Laboratory data

H2O (ice, in air-saturated water, 1 atm, 1948 scale) | experimental | melting point 0 °C
AlSb | experimental | melting point 1070 °C